Measured properties

- BaTiO3 (typical value, low audio frequency, 298 K): static permittivity (experimental) 1200
- Si (500 Hz to 30 MHz): static permittivity (experimental) 12
- Sm2O3 (film, sputtered on Si(100), annealed at 700 C): static permittivity (experimental) 14
- BaTiO3 (clamped, along a): static permittivity (experimental) 2400
- Al2O3 (ceramic, at 10 GHz, 99.5% alumina): static permittivity (experimental) 9.8
- TiO2 (film, anatase, polycrystalline thin film): static permittivity (experimental) 60
- K1.2Li0.8Nb2O6 (tetragonal (4mm), in the basal plane): static permittivity (experimental) 309
- Al2O3 (R-3c, sapphire, 1 kHz to 10 GHz, along c, 573 K): static permittivity (experimental) 12
- Bi2Te3 (from oscillator fit, free-carrier term separated, in the basal plane, 298 K): static permittivity (experimental) 360
- NiO (temperature doubtful, printed as about 20 K): static permittivity (experimental) 13
- Al2O3 (ceramic, at 1 MHz): static permittivity (experimental) 10
- LiTaO3 (unclamped, along a): static permittivity (experimental) 51
- LiCl: static permittivity (experimental) 11
- Ba2SmTaO6 (ceramic, microwave frequency): static permittivity (experimental) 38
- BaTiO3 (film, ALD film, after annealing): static permittivity (experimental) 165
- RbBr: static permittivity (experimental) 4.9
- FeF3(H2O)3 (powder, at 63 MHz, powder value converted to compact solid, 291 K): static permittivity (experimental) 7.3
- CeO2: static permittivity (experimental) 26
- GaAs (cubic): static permittivity (experimental) 13
- AlSb (zincblende): static permittivity (experimental) 11
- LiF (Fm-3m, NaCl structure, 298 K): static permittivity (experimental) 9.3
- Ca5(PO4)3F (apatite, along c): static permittivity (experimental) 7.4
- LiTaO3 (constant stress, in the basal plane): static permittivity (experimental) 54
- Al2O3 (ceramic, at 1 MHz, 99.8% Al2O3, 4% closed porosity, 473 K): static permittivity (experimental) 11
- H2 (solid, solid parahydrogen at the triple point): static permittivity (experimental) 1.3
- NaNO2 (orthorhombic, clamped, along axis 1): static permittivity (experimental) 8
- LiNbO3 (clamped, congruent, doped 2 mol% ZrO2, in the basal plane, 298 K): static permittivity (experimental) 51
- BaTiO3 (representative value, low audio frequency, 298 K): static permittivity (experimental) 1200
- Sr3CoTa2O9 (ceramic, perovskite, microwave frequency): static permittivity (experimental) 23
- SrTiO3 (at 1 MHz): static permittivity (experimental) 233
- Ba4Nd7.467Bi1.867Ti18O54 (ceramic, at microwave frequencies): static permittivity (experimental) 92
- Pb(Mg0.3333Nb0.6667)0.67Ti0.33O3 (perpendicular to [001] poling axis, constant stress, multidomain, in the basal plane, 298 K): static permittivity (experimental) 1600